{"formula": "CaF2 (at 193 nm, 293 K)", "source": "measured", "refractive index": 1.5009}
{"formula": "KTa0.5Nb0.5O3 (film, at 632.8 nm, tetragonal perovskite, epitaxial film on (001) MgO, along c, 298 K)", "source": "measured", "refractive index": 2.214}
{"formula": "Zn2(AsO4)OH (at 589 nm, adamite, natural, reddish, Mapimi, may contain Co, greatest principal value)", "source": "measured", "refractive index": 1.76}
{"formula": "LiNbO3 (at 633 nm, listed as n0)", "source": "measured", "refractive index": 2.29}